V2C (approximate) by measurement -> melting point 2200 °C
SiI4 (cubic) by measurement -> melting point 120.5 °C
Bi2O3 (orthorhombic, yellow form) by measurement -> melting point 820 °C
Cu2ZnSnSe4 (incongruent, peritectic formation) by measurement -> melting point 805 °C
ThC2 (γ, cubic) by measurement -> melting point 2655 °C
Yb2Si2O7 (keiviite, monoclinic) by measurement -> melting point 1777 °C
NaTaO3 by measurement -> melting point 1760 °C
CsSrCl3 by measurement -> melting point 842 °C
Pm (β) by measurement -> melting point 1042 °C
ZrO2 (CaO-stabilised) by measurement -> melting point 2677 °C
La3Sb2 by measurement -> melting point 1688 °C
BiI (incongruent) by measurement -> melting point 281 °C
AlCl3 (layer type, approximate) by measurement -> melting point 192 °C
Bi2Te3 by measurement -> melting point 584 °C
CaCl2 (hydrophilite) by measurement -> melting point 772 °C
Cl2 (solid, melting or triple point, at own vapour pressure) by measurement -> melting point -101.04 °C
Os (hcp) by measurement -> melting point 3050 °C
KAg(NO3)2 (incongruent) by measurement -> melting point 136 °C
KFe(SO4)2(H2O)12 by measurement -> melting point 33 °C
Cr2B (incongruent) by measurement -> melting point 1870 °C
Sb2S3 (artificial) by measurement -> melting point 548 °C
H2SO4(H2O) (monoclinic) by measurement -> melting point 8.62 °C
CsI (Tl-doped) by measurement -> melting point 621 °C
S (β (monoclinic)) by measurement -> melting point 115.21 °C